Reported measurements

Experiment gives Ba8Ag5Si41 (sample density 3.99 g/cm3, 298 K) a Poisson's ratio of 0.23.

Experiment gives UN (Fm-3m, ceramic, NaCl type) a Poisson's ratio of 0.284.

Experiments find that CaCO3 (calcite) has a Poisson's ratio of 0.316.

Experiment gives Ni (300 K) a Poisson's ratio of 0.296.